PtS has a 0.64 eV bandgap.

PtAs2 exhibits a bandgap of approximately 0.5 eV.